Experimental results

composition	diffusion coefficient (experimental) [cm²/s]
Ge (for In, 923 K)	3.2e-15
In (for In, 428.65 K)	9.91e-10